formula	saturation magnetisation (measured) [T]
Co0.8Cr0.2 (P63/mmc, film, hcp, sputtered, perpendicular orientation, typical value)	0.503
Co0.4Fe0.6 (film, electrodeposited with boron reducer, as deposited)	2.45
BaFe12O19 (ceramic, strongly textured, 100% goethite precursor)	0.376
Ni (saturation, at 0 K, 0 K)	0.641
Fe (maximum (low-temperature limit) value)	2.17
Ni (Fm-3m, fcc, 300 K)	0.616
Co2MnSn (film, effective magnetisation, includes small anisotropy contribution; 100 nm film, 298 K)	0.993
Y3Fe5O12 (0 K)	0.245
Fe (Im-3m, bcc, low temperature)	2.192
Ni0.777Fe0.223 (γ, 78.5 wt% Ni permalloy)	1.08
Ni (Fm-3m, fcc)	0.608
Lu2Fe14C (powder, 300 K)	1.16
Fe0.615Ge0.385 (amorphous, film, extrapolated to 0 K, 0 K)	1.01
BaNi2Al1.46Fe14.14O27 (P63/mmc, W-type hexaferrite)	0.244
Co (293 K)	1.789
Gd0.31(Fe0.77Co0.23)0.69 (amorphous, film, evaporated film, 298 K)	0.3
Fe0.66Co0.34 (35 wt% Co, 298 K)	2.45
FePd (P4/mmm, L1_0)	1.4
MnFe2O4 (spinel, 298 K)	0.503
SmFe11Ti (ThMn12 type)	1.14
Mn1.8Fe1.2O4 (195 K)	0.246
Tb3Fe5O12 (film, garnet, sol-gel film annealed at 900 C, 18 nm grains, with voids, 298 K)	0.0163
Co0.7Zn0.3Fe2O4 (Fd-3m, polycrystal, spinel, 513 K)	0.0767
Ba3Zn2Fe24O41 (Z-type hexaferrite, 298 K)	0.39